Reported measurements

| composition | core-level binding energy [eV], experimental |
|---|---|
| Mg (2p, for Mg, 298 K) | 49.5 |